{"formula": "Mg24Dy5 (I-43m, αMn type)", "source": "lab-measured", "unit cell": "a = 11.25 Å"}
{"formula": "CaCu3Cr4O12 (Im-3, CaCu3Mn4O12 type)", "source": "lab-measured", "unit cell": "a = 7.26 Å"}
{"formula": "Zn3N2 (cubic, Tl2O3 type)", "source": "lab-measured", "unit cell": "a = 9.74 Å"}
{"formula": "Y4Th5S16 (monoclinic, B-centred cell)", "source": "lab-measured", "unit cell": "a = 16.16 Å, b = 10.46 Å, c = 13.51 Å"}